{"formula": "V2O3 (R-3c, karelianite, corundum type, 300 K)", "source": "measured", "pressure derivative of the bulk modulus": 3.1}
{"formula": "CsCl (Pm-3m, CsCl type, adiabatic modulus, 286 K)", "source": "measured", "pressure derivative of the bulk modulus": 5.64}
{"formula": "Mo2C", "source": "measured", "pressure derivative of the bulk modulus": 6.2}
{"formula": "PtC", "source": "measured", "pressure derivative of the bulk modulus": 5.2}
{"formula": "KCl (Fm-3m, rock-salt)", "source": "measured", "pressure derivative of the bulk modulus": 5.34}
{"formula": "RbMnF3 (Pm-3m, cubic perovskite, adiabatic modulus, isothermal pressure derivative, 295 K)", "source": "measured", "pressure derivative of the bulk modulus": 4.92}
{"formula": "CaO (Fm-3m, powder, lime, isothermal)", "source": "measured", "pressure derivative of the bulk modulus": 4.2}
{"formula": "NH3 (solid, high-pressure solid, extrapolated to zero pressure, 298 K)", "source": "measured", "pressure derivative of the bulk modulus": 5.29}
{"formula": "NaF (Birch equation fit, 300 K)", "source": "measured", "pressure derivative of the bulk modulus": 4.9}
{"formula": "Al2O3 (R-3c, corundum, adiabatic modulus)", "source": "measured", "pressure derivative of the bulk modulus": 4.3}
{"formula": "Mn", "source": "measured", "pressure derivative of the bulk modulus": 5.8}
{"formula": "Pd (300 K)", "source": "measured", "pressure derivative of the bulk modulus": 5.3}
{"formula": "Au (isothermal, 298 K)", "source": "measured", "pressure derivative of the bulk modulus": 6.56}
{"formula": "B4C (ceramic, isentropic, ultrasonic to 2.1 GPa, 298 K)", "source": "measured", "pressure derivative of the bulk modulus": 4.26}
{"formula": "Nb", "source": "measured", "pressure derivative of the bulk modulus": 4.06}
{"formula": "NaCl (Fm-3m, NaCl structure, adiabatic, dB_S/dP, 298 K)", "source": "measured", "pressure derivative of the bulk modulus": 5.27}